Laboratory data

## SiC (P63mc, 4H, contact annealed at 700 C, approximate, with WC)
Experimental results
Schottky barrier for electrons: 1.05 eV

## GaAs ((100) face, epitaxial Al by MBE, after annealing up to 500 C, interface interdiffused, with Al)
Experimental results
Schottky barrier for electrons: 0.84 eV

## Si ((111) face, clean cleaved surface, with Pt)
Experimental results
Schottky barrier for electrons: 0.82 eV

## InP ((110) face, in situ cleaved, n-type, with Al)
Experimental results
Schottky barrier for electrons: 0.3 eV

## Si (n-type, with La)
Experimental results
Schottky barrier for electrons: 0.4 eV

## Si ((100) face, n-type, epitaxial, with NiSi2)
Experimental results
Schottky barrier for electrons: 0.48 eV

## ZnO (film, MBE film on sapphire, with Ni)
Experimental results
Schottky barrier for electrons: 0.613 eV

## GaAs (film, 1e+16 carriers per cm³, MOCVD-grown GaAs, metal deposited in UHV, with Hf)
Experimental results
Schottky barrier for electrons: 0.81 eV

## CdS ((10-10) face, with Au)
Experimental results
Schottky barrier for electrons: 0.76 eV

## GaAs (n-type, with W, 300 K)
Experimental results
Schottky barrier for electrons: 0.75 eV

## GaAs (n-type, typical value, with Al)
Experimental results
Schottky barrier for electrons: 0.8 eV

## GaAs ((110) face, n-type, air-cleaved, as-deposited, with Al)
Experimental results
Schottky barrier for electrons: 0.76 eV

## Si (n-type, approximate typical value, with Zr)
Experimental results
Schottky barrier for electrons: 0.55 eV

## CdS (n-type; average where reported values spread, with Ni, 300 K)
Experimental results
Schottky barrier for electrons: 0.45 eV

## ZnO (with Pd)
Experimental results
Schottky barrier for electrons: 0.6 eV

## CdS (n-type, with Cu, 300 K)
Experimental results
Schottky barrier for electrons: 0.5 eV

## Si (n-type, highest reported value, with PtSi)
Experimental results
Schottky barrier for electrons: 0.87 eV

## Si (n-type, ~0.5 ohm cm, with Ag)
Experimental results
Schottky barrier for electrons: 0.68 eV

## ZnO ((0001) face, chemically cleaned, air-exposed, highest value, with Ag)
Experimental results
Schottky barrier for electrons: 1.08 eV

## Si (n-type, 11 ohm cm, ideality 1.07, formed at 400 °C, with PtSi)
Experimental results
Schottky barrier for electrons: 0.84 eV

## InSb (n-type, approximate, very sensitive to etch, with Ag, 77 K)
Experimental results
Schottky barrier for electrons: 0.08 eV

## ZnO (MSM photodetector contact, with Ag)
Experimental results
Schottky barrier for electrons: 0.736 eV

## Si (n-type, same on (111) and (100) faces, with Au)
Experimental results
Schottky barrier for electrons: 0.8 eV

## Si (n-type, approximate value, with Co)
Experimental results
Schottky barrier for electrons: 0.68 eV

## InSb (n-type, with Au, 77 K)
Experimental results
Schottky barrier for electrons: 0.17 eV

## Si (n-type, doping below 1e17 cm-3, with WSi2)
Experimental results
Schottky barrier for electrons: 0.65 eV

## SiC (n-type, highest reported value, with Co, 300 K)
Experimental results
Schottky barrier for electrons: 1.4 eV

## Si (thick diode, with Al)
Experimental results
Schottky barrier for electrons: 0.72 eV

## GaAs (n-type, sputtered TaSi2 contact, anneal state unclear, with TaSi2)
Experimental results
Schottky barrier for electrons: 0.79 eV

## ZnS (vacuum-cleaved, with In)
Experimental results
Schottky barrier for electrons: 1.5 eV

## Si ((111) face, n-type, epitaxial type-B interface, with NiSi2)
Experimental results
Schottky barrier for electrons: 0.79 eV

## SiC (P63mc, (0001) face, 4H, n-type, unannealed contact, with Ta)
Experimental results
Schottky barrier for electrons: 1.1 eV